Laboratory data

composition, source, melting point [K]
"H2 (solid, deuterium, D2)", measured, 18.65
AgSbTe2 (composition possibly Ag19Sb29Te52), measured, 830
O2 (solid), measured, 54.36
"Cr (Im-3m, bcc)", measured, 2176
"BeO (P63mc, wurtzite)", measured, 2780
"Fe (approximate, commercial purity)", measured, 1811
"CuInS2 (I-42d, chalcopyrite)", measured, 1400
O2 (γ), measured, 54.4
H2Se (cubic), measured, 207.43
"Ba8Ga16Si30 (clathrate, approximate)", measured, 1400
"S (β, monoclinic)", measured, 388.36
N2 (hexagonal), measured, 63.2
NaI, measured, 933.2
"Ti48.5Al51.5 (P4/mmm, L1_0)", measured, 1750
Cd, measured, 597
TlAsSe2, measured, 578